By experiment, one obtains for NaSn2F5 (relative to SnO2, for Sn) an isomer shift of 3.37 mm/s.
Measurements on Pt (relative to Ir metal; 193Ir from Os in Pt host, for Ir) yield an isomer shift of -0.644 mm/s.
Measurements on Ba0.1La0.9CoO3 (relative to Fe; high-spin Fe3+ line, 57Co-doped sample as source, for Fe, 300 K) yield an isomer shift of 0.61 mm/s.
By experiment, one obtains for SnO (amorphous, film, relative to BaSnO3; SnO component of as-deposited film, 3.0% oxygen, for Sn, 295 K) an isomer shift of 2.76 mm/s.
By experiment, one obtains for SrTiO3 (dilute Fe3+ impurity, Fe-Mo co-doped crystal, vs sodium nitroprusside, for Fe) an isomer shift of 0.55 mm/s.
Measurements on UCu5Sn (powder, relative to BaSnO3 source, for Sn, 4.2 K) yield an isomer shift of 1.58 mm/s.
Measurements on Y2Fe17 (P63/mmc, Th2Ni17 type, relative to alpha-Fe, 6g site, for Fe, 85 K) yield an isomer shift of -0.127 mm/s.
Measurements on YBa2Cu2.95Fe0.05O7 (relative to bcc Fe; component D-2 (Cu1 site); slow-cooled in air from 1193 K, oxygen content 7-x, for Fe, 298 K) yield an isomer shift of 0 mm/s.